{"formula": "SiC (F-43m, 3C)", "source": "experimental", "elastic constant C11 [GPa]": 399}
{"formula": "MgCO3 (R-3c, magnesite)", "source": "experimental", "elastic constant C11 [GPa]": 259}
{"formula": "CaCO3 (calcite)", "source": "experimental", "elastic constant C11 [GPa]": 137}
{"formula": "Ti", "source": "experimental", "elastic constant C11 [GPa]": 160}
{"formula": "Ni (Fm-3m, fcc, 298 K)", "source": "experimental", "elastic constant C11 [GPa]": 250}
{"formula": "NH4Br (solid, 320 K)", "source": "experimental", "elastic constant C11 [GPa]": 33.89}
{"formula": "Be (hexagonal, 150 K)", "source": "experimental", "elastic constant C11 [GPa]": 298.7}
{"formula": "Mg (P63/mmc, hcp, 298 K)", "source": "experimental", "elastic constant C11 [GPa]": 59.7}
{"formula": "Ti0.7263Nb0.2041Ta0.0349Zr0.0346 (Im-3m, β (bcc), composition converted from wt%)", "source": "experimental", "elastic constant C11 [GPa]": 128.3}
{"formula": "C (Fd-3m, diamond, isotopically pure 12C)", "source": "experimental", "elastic constant C11 [GPa]": 1079.9}
{"formula": "ZnS (hexagonal)", "source": "experimental", "elastic constant C11 [GPa]": 124}
{"formula": "LiH (natural Li isotopes, adiabatic, 298 K)", "source": "experimental", "elastic constant C11 [GPa]": 65.31}